Laboratory data

formula, source, saturation magnetostriction [10⁻⁶]
Fe49Co49V2, experimental, 70
"Fe0.83Ga0.17 (polycrystal, zone-melted 40 mm rod, along rod axis, poor <001> texture, no prestress)", experimental, 70
"TbZn (Pm-3m, polycrystal, CsCl type, 77 K)", experimental, 2000
"Fe2O3 (powder, γ, acicular recording particles)", experimental, -5
Ni95Fe5, experimental, -35
"Fe (Im-3m, polycrystal, bcc)", experimental, -5
"Co0.8Fe2.1O4 (along [100], 298 K)", experimental, -515
"Er3Fe5O12 (along [111], 298 K)", experimental, -5
"Mn1.05Fe1.95O4 (along [100], 173 K)", experimental, -37
"NiFe2O4 (Fd-3m, spinel, along [100], 293 K)", experimental, -36
"Co0.3Mn0.4Fe2O4 (along [111], 300 K)", experimental, 65
"Ho3Fe5O12 (Ia-3d, garnet, along [111], 78 K)", experimental, -56
"Fe2.9Ti0.1O4 (titanomagnetite, along [100], 290 K)", experimental, 4
"Y3Fe4.2Ga0.8O12 (along [100], 300 K)", experimental, -0.85
"Fe3O4 (along [100], 123 K)", experimental, -23
Fe3Al, experimental, 37
"Y3Fe4.81Al0.19O12 (along [111], 77 K)", experimental, -6.1
"Ni3Fe (atomically ordered, along [100], 298 K)", experimental, 13
"NiFe2O4 (Fd-3m, spinel, along [100], 293 K)", experimental, -46
"Fe2.96Ti0.04O4 (titanomagnetite, along [100], 290 K)", experimental, -6
"Fe (along [111], 298 K)", experimental, -20
"Tb3Fe5O12 (along [111], 4.2 K)", experimental, 2300
"Eu3Fe5O12 (Ia-3d, garnet, along [111], 196 K)", experimental, 5.3
"Fe0.209Co0.791 (polycrystal, at 900 Oe)", experimental, 32
"CrO2 (powder, single-domain recording particles)", experimental, 1
Fe3O4 (magnetite), experimental, 36
Fe84Ga16 (along [100]), experimental, 180
"Fe80Ga12.5Al7.5 (polycrystal, directionally grown, zero prestress)", experimental, 207
"Ni (along [100], 293 K)", experimental, -54
MnFe2O4 (spinel), experimental, -14